{"formula": "Si (for Al, 1573 K)", "source": "measured", "solid solubility [per cm³]": 1e+19}